Si3N4 (amorphous, film, at 630 nm, LPCVD film) | measured | refractive index 2.01
VO(OH)2 (at 589 nm, middle principal value) | measured | refractive index 1.9
BeAlSiO4(OH) (at 589 nm, euclase, greatest principal value) | measured | refractive index 1.671
UO3(MoO3)2(H2O)4 (at 589 nm, iriginite, approximate, greatest principal value) | measured | refractive index 1.93
SiO2 (amorphous, at 1000 nm, silica glass) | measured | refractive index 1.45
CrO3 (film, at 248 nm) | measured | refractive index 1.722
NH4H2PO4 (I-42d, at 589 nm, H2_2 tetragonal, in the basal plane) | measured | refractive index 1.5246
KBr (at 60 nm) | measured | refractive index 0.97
SiO2 (at 589 nm, quartz, natural mineral, along c) | measured | refractive index 1.553
CuSO4(H2O)5 (at 589 nm, greatest principal value) | measured | refractive index 1.5435
SnO2 (film, at 500 nm, undoped, hydrolysis-deposited) | measured | refractive index 1.96
CaSi2B2O8 (at 589 nm, danburite, greatest principal value) | measured | refractive index 1.63
Cu24Pb26Ag9Cl62(OH)48 (Pm-3m, at 589 nm, boleite) | measured | refractive index 2.05
Y2O3 (infrared material) | measured | refractive index 1.9
MgTiO3 (at 589 nm, least principal value) | measured | refractive index 1.95
Ca(UO2)(CO3)2(H2O)3 (at 589 nm, metazellerite, mean index, approximate) | measured | refractive index 1.626
Cr2O3 (at 671 nm) | measured | refractive index 2.5
As40S20Se40 (amorphous, at 1550 nm) | measured | refractive index 2.7
SiO2 (at 589 nm, tridymite, single listed value) | measured | refractive index 1.47
CaMgSi2O6 (at 589 nm, diopside, natural mineral, representative value, least principal value) | measured | refractive index 1.673
HCaAsO4(H2O)2 (at 589 nm, least principal value) | measured | refractive index 1.583
Ca3Al2(SiO4)3 (at 589 nm, grossular, natural mineral) | measured | refractive index 1.74
Ba0.7Sr0.3TiO3 (film, at 780 nm, on MgO-buffered Si) | measured | refractive index 2.1913
Ca3Cr2(SiO4)3 (Ia-3d, at 589 nm, uvarovite) | measured | refractive index 1.865